Experimental results

| formula | Knoop hardness [kgf/mm²], experimental |
|---|---|
| WC (298 K) | 1880 |
| VC ((001) face, along [1-10], 623 K) | 1140 |
| Fe (Im-3m, (110) face, bcc, along [1-10]) | 203 |
| B4C (ceramic, molded without binder, over 99% pure) | 2800 |
| SiC (ceramic, 0.1 kg load, about 3.13 g/cm3) | 2800 |
| SiC (ceramic, alpha, sintered, 298 K) | 2800 |
| BN (hexagonal, bulk BN, not pyrolytic) | 230 |
| Si (cubic, 298 K) | 1150 |
| SiO2 (quartz, 100 g load, approximate) | 800 |
| BaF2 (Fm-3m, fluorite, along [100]) | 87 |
| TiB2 (P6/mmm, ceramic, HK0.1, >95% dense, 298 K) | 2600 |
| C (Fd-3m, (001) face, diamond, along [100]) | 9600 |
| BN (zincblende, approximate, 300 K) | 6000 |
| TiC (1000 g load) | 1900 |
| SiO2 (quartz, approximate value) | 820 |
| C (diamond, HK1, 1000 s dwell, lowered by indentation creep, 1373 K) | 1390 |
| TiC (approximate value) | 2800 |
| VC (873 K) | 1100 |
| SiC (black abrasive grit, 200 g load) | 2680 |
| Cu (973 K) | 8 |
| BeO (ceramic, typical sintered ceramic) | 1300 |
| LiGd(MoO4)2 (I41/a, scheelite) | 700 |
| MoS2 (P63/mmc, (001) face, molybdenite) | 60 |
| RbBr (Fm-3m, (100) face, NaCl type, along [100]) | 8.2 |
| ZnS | 355 |
| Al (Fm-3m, (110) face, fcc, along [001]) | 22 |
| ThO2 (ceramic, ceramic, specific gravity 9.69-10.03) | 700 |
| HfC ((001) face, along [100], 298 K) | 1850 |
| CaF2 (polycrystal, hot-pressed Irtran) | 200 |
| CrN (film, HK 0.05, 4 um random arc coating on cemented carbide) | 2600 |
| V2C (hexagonal) | 2100 |
| Ge | 700 |